Reported measurements

InSb (for Ag, 663 K) was studied experimentally, and its diffusion coefficient equals 4e-09 cm²/s.
As measured, Na0.9987K0.0013 (polycrystal, for Na, 273 K) is found to have a diffusion coefficient of 1.38e-09 cm²/s.
As measured, AgBr (self-diffusion, for Ag, 500 K) is found to have a diffusion coefficient of 1.35e-08 cm²/s.
As measured, Cu2S (interdiffusion, about 5 mol% concentration difference, for Se, 967 K) is found to have a diffusion coefficient of 4.9e-09 cm²/s.